{"formula": "Cu0.787Ni0.213 (293 K)", "source": "measured", "resistivity [μΩ cm]": 25.66}
{"formula": "Ru (wrought metal)", "source": "measured", "resistivity [μΩ cm]": 6.8}
{"formula": "Tb (along a, 298 K)", "source": "measured", "resistivity [μΩ cm]": 122}
{"formula": "Be (300 K)", "source": "measured", "resistivity [μΩ cm]": 3.76}
{"formula": "U (orthorhombic, along a, 298 K)", "source": "measured", "resistivity [μΩ cm]": 39.4}
{"formula": "Mg (polycrystal, 350 K)", "source": "measured", "resistivity [μΩ cm]": 5.35}
{"formula": "Nb (polycrystal, cold worked 92% reduction, 99.9% purity, 298 K)", "source": "measured", "resistivity [μΩ cm]": 14.78}
{"formula": "Ru (P63/mmc, hcp, 298 K)", "source": "measured", "resistivity [μΩ cm]": 7.14}
{"formula": "Mg (printed as conductivity, 823 K)", "source": "measured", "resistivity [μΩ cm]": 13.5}
{"formula": "Ni (291 K)", "source": "measured", "resistivity [μΩ cm]": 7.9}
{"formula": "Ag0.597Pd0.403 (400 K)", "source": "measured", "resistivity [μΩ cm]": 22}
{"formula": "Na (Im-3m, bcc (A2), 273 K)", "source": "measured", "resistivity [μΩ cm]": 4.28}
{"formula": "Np (γ, bcc, high-temperature phase)", "source": "measured", "resistivity [μΩ cm]": 110}
{"formula": "Cu0.284Ni0.716 (polycrystal, 293 K)", "source": "measured", "resistivity [μΩ cm]": 41.79}
{"formula": "V (ideal, residual resistivity subtracted, 160 K)", "source": "measured", "resistivity [μΩ cm]": 9.5}
{"formula": "Cu0.71Zn0.29", "source": "measured", "resistivity [μΩ cm]": 7}